Measured properties

Fe ((110) face, bcc) | experimental | work function 5 eV
Cu3Ge (film, epitaxial film on sapphire, average value) | experimental | work function 4.5 eV
LaB6 (film, average, thermionic cathode coating on metal) | experimental | work function 2.7 eV
Gd (P63/mmc, hcp) | experimental | work function 3.1 eV
W ((110) face) | experimental | work function 5.6 eV
InAs ((110) face, cleaved facet) | experimental | work function 4.9 eV
Al ((111) face, clean surface) | experimental | work function 4.2 eV
Ag (film, thick layer deposited on Ru) | experimental | work function 4.7 eV